composition & method & Young's modulus [GPa] \\
\hline
BeO & experiment & 372.65 \\
Ni49Fe29P14B6Al2 (amorphous) & experiment & 89.2 \\
Al2O3 (ceramic, 99.9% pure, >99% dense, 8/60 um grains, MgO and Y2O3 sintering aids) & experiment & 380 \\
PbTe (Fm-3m, NaCl type, along [110], 298 K) & experiment & 43.6 \\
SiC (dense, 298 K) & experiment & 470 \\
Nb (1143 K) & experiment & 90 \\
Ca (Fm-3m, fcc) & experiment & 20 \\
AuSn4 & experiment & 71 \\
NbC & experiment & 539 \\
Y (low reliability) & experiment & 63.3 \\
Al2O3 (R-3c, ceramic, α, ~99% pure) & experiment & 407 \\
Be (polycrystal, commercial sheet) & experiment & 293 \\